Experimental results

Pb0.96Mn0.04Te by measurement -> transverse speed of sound 1540 m/s
PbIn0.135Mg0.1333Nb0.4017Ti0.33O3 (poled along [001]C, gives c44E, along [001]) by measurement -> transverse speed of sound 2900 m/s
PbSe (Fm-3m, NaCl type) by measurement -> transverse speed of sound 1760 m/s
LiNbO3 (R3c, along 163° rotated Y) by measurement -> transverse speed of sound 4480 m/s
(BiS)1.2(TiS2)2 (polycrystal, VT2 mode, governed by intralayer bonding, textured polycrystal, in the basal plane) by measurement -> transverse speed of sound 1690 m/s
Si (polarised along [001], along [110]) by measurement -> transverse speed of sound 5840 m/s
Cs (at 12 MHz) by measurement -> transverse speed of sound 590 m/s
Cu (annealed, 298 K) by measurement -> transverse speed of sound 2320 m/s
ZnO (film, oriented film, thickness shear mode) by measurement -> transverse speed of sound 2940 m/s
CdSe (P63mc, wurtzite, piezoelectrically stiffened, thickness-shear mode, in the basal plane) by measurement -> transverse speed of sound 1540 m/s
SiO2 (quartz, slow shear mode C, IT cut (phi 19°, theta 34.3°), along normal to IT cut) by measurement -> transverse speed of sound 3550 m/s
Cu (rolled, 298 K) by measurement -> transverse speed of sound 2270 m/s
AlN (ceramic) by measurement -> transverse speed of sound 6280 m/s
Na2CoGeO4 (orthorhombic, along [001]) by measurement -> transverse speed of sound 2240 m/s
Y by measurement -> transverse speed of sound 2420 m/s
CaMgSi2O6 (C2/c, diopside, isotropic average, natural mineral) by measurement -> transverse speed of sound 4390 m/s
W (Im-3m, bcc) by measurement -> transverse speed of sound 2870 m/s
Zn4Si2O7(OH)2(H2O) (hemimorphite, single observed shear mode, near a-c plane; along = direction cosines, along [0.939,-0.018,-0.343], 298 K) by measurement -> transverse speed of sound 3180 m/s
LiGaO2 (mm2, piezoelectrically stiffened, thickness-shear mode, along a) by measurement -> transverse speed of sound 3390 m/s
Y (P63/mmc, α) by measurement -> transverse speed of sound 2420 m/s
Ti (mean value) by measurement -> transverse speed of sound 3000 m/s
Ge (all polarisations, along [100]) by measurement -> transverse speed of sound 3500 m/s
Pb (polycrystal) by measurement -> transverse speed of sound 701 m/s
Ce (Fm-3m, γ (fcc)) by measurement -> transverse speed of sound 1230 m/s
B4C (300 K) by measurement -> transverse speed of sound 8540 m/s
Sm0.20Y0.80S (Fm-3m, polycrystal, NaCl type) by measurement -> transverse speed of sound 3070 m/s
SiO2 (quartz, along y-axis) by measurement -> transverse speed of sound 3800 m/s
ZrMo2 (Fd-3m, polycrystal, C15 Laves, 0.7% porosity, sample contains 5% Mo) by measurement -> transverse speed of sound 2760 m/s